Experimental results

- BeO (ceramic): Young's modulus (lab-measured) 350 GPa
- ZnS (sphalerite): Young's modulus (lab-measured) 70.1 GPa
- Fe (polycrystal, soft, 293 K): Young's modulus (lab-measured) 211 GPa
- Fe3O4 (polycrystal, cubic, isotropic average from single-crystal data, 293 K): Young's modulus (lab-measured) 230 GPa